Reported measurements

composition, source, effective paramagnetic moment [μB]
"Al80Mo9Fe11 (icosahedral quasicrystal, rapidly quenched, from low-temperature Curie-like behaviour, for Fe)", measured, 0.19
"IrF5 (for Ir, 75 K)", measured, 0.73
"EuCu2P2 (I4/mmm, ThCr2Si2 type, about 13% Cu-deficient sample, for Eu)", measured, 7.72
Gd10Cl18C4 (for Gd), measured, 8.1
"CrF2 (distorted rutile, monoclinic, for Cr)", measured, 4.9
"(NH4)2Mn(SO4)2(H2O)6 (for Mn, 300 K)", measured, 5.88
"NiS2 (Pa-3, pyrite, for Ni)", measured, 3.19
Dy3Al2 (for Dy), measured, 11.1
Gd2(SO4)3(H2O)8 (for Gd), measured, 7.95
"Fe0.28TaS2 (for Fe, along c)", measured, 4.5
HoAl (for Ho), measured, 11.2
"Pr0.65Ca0.28Sr0.07MnO3 (per formula unit (one Mn), includes Pr3+ contribution, data up to 800 K, for Mn)", measured, 5.35
"CePdSb (hexagonal, Curie-Weiss fit above 50 K, for Ce)", measured, 2.64
"Nd2(SO4)3(H2O)8 (mean moment at 300 K, for Nd, 300 K)", measured, 3.516
"(Nd0.9Sm0.1)0.45Sr0.55MnO3 (average per rare-earth ion (Nd and Sm), low-temperature small-moment state, Mn canting contribution subtracted, for Nd)", measured, 2.8
PdSnF6 (for Pd), measured, 2.98